Measured properties

composition, source, melting point [°C]
"Ba2TiSi2O8 (fresnoite, tetragonal)", experimental, 1426
Au (nitrogen gas thermometer scale), experimental, 1062.4
Mn (>99% Mn), experimental, 1250
Ni (cubic), experimental, 1452